Values from experiment

## YIn3S6 (Pbam, orthorhombic, directly measured density)
Measured results
density: 4.38 g/cm³

## MnSb2S4 (Pnma, X-ray density, 295 K)
Measured results
density: 4.512 g/cm³

## AgO (298 K)
Measured results
density: 7.483 g/cm³

## Cs2Th(MoO4)3 (orthorhombic)
Measured results
density: 4.69 g/cm³